Measured properties

NH4Al2(AlSi3)O10(OH)2 (mica) | lab-measured | monoclinic angle β 101 °
Mg2(B4O5(OH)4)2(H2O) (halurgite) | lab-measured | monoclinic angle β 92 °
Ni2Mn1.372Fe0.02In0.608 (powder, 2M martensite, basic 2M cell of layered 10M and 14M martensite, 298 K) | lab-measured | monoclinic angle β 100 °
KPrSiSe4 (monoclinic) | lab-measured | monoclinic angle β 108 °
CaNd2(UO2)(CO3)4(OH)2(H2O)6 (shabaite-(Nd)) | lab-measured | monoclinic angle β 90 °
TmOOH | lab-measured | monoclinic angle β 112 °
Fe2TiO5 (monoclinic, V3O5 type) | lab-measured | monoclinic angle β 111 °
SN (polymeric (SN)x, monoclinic) | lab-measured | monoclinic angle β 110 °
Co2Ta4PdSe12 | lab-measured | monoclinic angle β 110 °
Ba2Co3F10 | lab-measured | monoclinic angle β 112 °
CaU2Si6O19(H2O)5 (haiweeite) | lab-measured | monoclinic angle β 108 °
(La0.18Sm0.20Dy0.18Er0.18Y0.26)2O3 (powder, B-type (monoclinic, Sm2O3 type), laser melted, annealed 60 days, 298 K) | lab-measured | monoclinic angle β 101 °
FeAl2(PO4)2(OH)2 (scorzalite) | lab-measured | monoclinic angle β 121 °
Co5BP3O14 (monoclinic) | lab-measured | monoclinic angle β 97 °
(NH4)2Fe(SO4)2(H2O)6 (Tutton salt) | lab-measured | monoclinic angle β 107 °
KAg(PO3)2 | lab-measured | monoclinic angle β 94 °
Na1.90Mn(Fe(CN)6)0.99 (monoclinic, contains 10 wt% water) | lab-measured | monoclinic angle β 92 °
Na2Al2Si3O10 (metanatrolite, monoclinic, dehydrated natrolite) | lab-measured | monoclinic angle β 90 °
Ag3Pb4As4Sb7Mn2S24 (oyonite) | lab-measured | monoclinic angle β 90 °
CuF2 (monoclinic) | lab-measured | monoclinic angle β 83 °
Rb2CdSn2S6 (monoclinic) | lab-measured | monoclinic angle β 114 °
Cd3(PO4)2 (β') | lab-measured | monoclinic angle β 121 °
Sn4Pb4FeSb2S15 (incaite, pseudo-hexagonal layer of misfit structure) | lab-measured | monoclinic angle β 90 °
Ca12Al2Si18O33(OH)36 (tacharanite, cell with doubled b) | lab-measured | monoclinic angle β 114 °
Sm2O3 (monoclinic B-type) | lab-measured | monoclinic angle β 100 °
Rb3Sn(PSe5)(P2Se6) (monoclinic) | lab-measured | monoclinic angle β 107 °
K2HfF6 (monoclinic) | lab-measured | monoclinic angle β 91 °
Ba0.99Eu0.01Sc2Si3O10 (powder, BaGd2Si3O10 type, 295 K) | lab-measured | monoclinic angle β 107 °
CuPb2(AsO4)(SO4)(OH) (arsentsumebite, setting with a < c) | lab-measured | monoclinic angle β 112 °
Ni2P2O7 (α, 293 K) | lab-measured | monoclinic angle β 104 °
Na3InSb2 (monoclinic) | lab-measured | monoclinic angle β 93 °
NaHSO4(H2O) (matteuccite) | lab-measured | monoclinic angle β 120 °